Cr (Im-3m, bcc, 300 K) by measurement -> bulk modulus 162.9 GPa
PbTe (Fm-3m, NaCl type, isothermal, second-order Birch-Murnaghan fit, K'=4 fixed, 296 K) by measurement -> bulk modulus 45.6 GPa
Cu (isothermal, corrected from adiabatic, 613.7 K) by measurement -> bulk modulus 126.7 GPa
CaO by measurement -> bulk modulus 113 GPa
Fe2SiO4 (Fd-3m, ringwoodite (spinel), K' fixed at 4.0) by measurement -> bulk modulus 196 GPa
LiBaF3 (cubic, adiabatic, from single-crystal elastic constants, 293 K) by measurement -> bulk modulus 74.24 GPa
CaF2 (cubic, from single-crystal elastic constants, 100 K) by measurement -> bulk modulus 93 GPa
Mg2SiO4 (Pnma, forsterite, adiabatic, 298 K) by measurement -> bulk modulus 128.8 GPa
Sr by measurement -> bulk modulus 12.1 GPa
Al2SiO5 (Pnma, sillimanite, with K' = 4) by measurement -> bulk modulus 171 GPa
La (measurement temperature between 1 and 300 K) by measurement -> bulk modulus 24.3 GPa
SrO by measurement -> bulk modulus 88 GPa